As measured, Sn (white, tetragonal, 298 K) is found to have a density of 7.3 g/cm³. PbMg0.5W0.5O3 (perovskite, from unit-cell volume) was studied experimentally, and its density equals 9.3 g/cm³. Pt0.908Ru0.092 was studied experimentally, and its density equals 21 g/cm³. CuFe(SO4)2(OH)(H2O)4 (P21/m, guildite, from X-ray cell) was studied experimentally, and its density equals 2.7 g/cm³. FeO(OH) (α, goethite, at STP) was studied experimentally, and its density equals 4.3 g/cm³. As measured, Mg6Al2(CO3)(OH)16(H2O)4 (P63/mmc, manasseite, from X-ray cell) is found to have a density of 2 g/cm³. As measured, TiO2 (P42/mnm, powder, rutile, white pigment, printed as relative density) is found to have a density of 4.2 g/cm³. Cu5FeS4 (Fd-3m, bornite) was studied experimentally, and its density equals 5.1 g/cm³. Pb5(VO4)3Cl (vanadinite) was studied experimentally, and its density equals 6.9 g/cm³. As measured, Pb6Bi2S9 (aschamalmite) is found to have a density of 7.3 g/cm³. As measured, Pt (specific gravity relative to water) is found to have a density of 21 g/cm³. As measured, Gd2Fe14B (tetragonal) is found to have a density of 7.9 g/cm³. As measured, Fe2(AsO4)(SO4)(OH)(H2O)5 (P21/c, sarmientite) is found to have a density of 2.6 g/cm³. Ba2Zn2Fe12O22 (Y-type hexaferrite) was studied experimentally, and its density equals 5.5 g/cm³. As measured, Ca3Si(SO4)2(OH)6(H2O)12 (kottenheimite, hexagonal, calculated from X-ray cell) is found to have a density of 1.9 g/cm³. Ce2(SO4)3(H2O)9 (P63/m) was studied experimentally, and its density equals 2.9 g/cm³. HNa5(Cu4O(B20O32(OH)8))(H2O)32 (I-4) was studied experimentally, and its density equals 1.6 g/cm³. KMnF3 (perovskite) was studied experimentally, and its density equals 3.4 g/cm³. As measured, SrAl3(PO4)(SO4)(OH)6 (R-3m, svanbergite) is found to have a density of 3.2 g/cm³. As measured, Ca4MgH2(AsO4)4(H2O)4 (irhtemite) is found to have a density of 3.1 g/cm³. KB5O8(H2O)4 (Aea2, santite, calculated from X-ray cell) was studied experimentally, and its density equals 1.7 g/cm³. Nb2F5 (cubic) was studied experimentally, and its density equals 4.9 g/cm³. As measured, Cu3AsS4 (Pmn21, enargite, specific gravity) is found to have a density of 4.5 g/cm³. As measured, Sn (α (cubic), 293 K) is found to have a density of 5.8 g/cm³. As measured, BaNa0.5I0.5O3 (perovskite, X-ray density) is found to have a density of 6 g/cm³. As measured, FeOOH (β, akaganeite) is found to have a density of 3.6 g/cm³. ZnO (bulk) was studied experimentally, and its density equals 5.6 g/cm³. As measured, CaI2 (P-3m1) is found to have a density of 4 g/cm³. HfC (face-centered cubic, theoretical density) was studied experimentally, and its density equals 13 g/cm³. Y2O3 (298 K) was studied experimentally, and its density equals 5 g/cm³. As measured, K2SiF6 (Fm-3m, hieratite, synthetic) is found to have a density of 2.7 g/cm³. As measured, CdCr2Se4 (spinel) is found to have a density of 5.7 g/cm³.